Values from experiment

composition & method & cohesive energy [kJ/mol] \\
\hline
Ir (enthalpy of atomisation at 298 K, 298 K) & experiment & 669 \\
Pd (standard enthalpy of atomisation) & experiment & 381 \\
Rb (atomization energy) & experiment & 80.9 \\
Pr (sublimation (atomisation) enthalpy) & experiment & 357 \\
Se (enthalpy of atomisation at 298 K, from standard state, 298 K) & experiment & 227.2 \\
Bi (enthalpy of atomisation at 298.15 K, 298 K) & experiment & 207.1 \\
Sm (enthalpy of atomisation at 298.15 K, 298.15 K) & experiment & 206.7 \\
Sr (atomisation enthalpy at 298 K from standard-state element, 298 K) & experiment & 164 \\
Pb (sublimation enthalpy to atoms) & experiment & 195.2 \\
Ir (Fm-3m, fcc, standard enthalpy of atomization, 298 K) & experiment & 669 \\
Mg (standard enthalpy of atomisation, not 0 K, 298 K) & experiment & 146.4 \\
Al (standard enthalpy of vaporization to monatomic gas at 298 K, 298 K) & experiment & 330 \\
Fe(OH)2 (atomisation enthalpy at 298 K, 298.15 K) & experiment & 1918.9 \\
Re (P63/mmc, A3 (hcp), enthalpy of sublimation at 298 K, 298 K) & experiment & 774.9 \\
W (enthalpy of atomization at 25 C, 298 K) & experiment & 840 \\
Ru (enthalpy of atomisation at 298 K, 298 K) & experiment & 648.1 \\
Ga (enthalpy of atomisation at 298 K, 298 K) & experiment & 272 \\
C (graphite, atomisation enthalpy) & experiment & 717 \\
Al (enthalpy of atomisation at 298 K, 298.15 K) & experiment & 326.4 \\
Nb (enthalpy of atomization at 298 K, from standard state, 298 K) & experiment & 721.3 \\
Sb (atomisation energy) & experiment & 262 \\
Sn (heat of sublimation at 0 K, 0 K) & experiment & 302 \\
Cs (standard enthalpy of atomisation) & experiment & 78.2 \\
Rb (atomization enthalpy) & experiment & 88 \\
Ho (enthalpy of atomization from standard state, 298 K) & experiment & 301 \\
In (standard enthalpy of atomization, 298 K) & experiment & 243 \\
Li (enthalpy of atomisation) & experiment & 160 \\
Po (atomization enthalpy) & experiment & 144 \\
Pd (atomisation enthalpy at 298 K, 298 K) & experiment & 378 \\
P (red, enthalpy of atomisation) & experiment & 332 \\
V (Im-3m, bcc, enthalpy of formation of monatomic gas) & experiment & 510 \\
Cu (Fm-3m, fcc) & experiment & 338 \\